Experimental results

Researchers measured Cd (polycrystal, transition midpoint, preliminary experiment) and found that its superconducting temperature is 0.5201 K.